Laboratory data

Task: give the experimental result for SrSe (third-law evaluation, uncertainty 65 kJ/mol, 298.15 K).
Answer: formation enthalpy -415.8 kJ/mol

Task: give the experimental result for CdI2 (298 K).
Answer: formation enthalpy -204.2 kJ/mol